Rh4Sn13Sr3 is metallic, so its band gap is 0 eV.

RhTa is a metallic conductor, and has no band gap.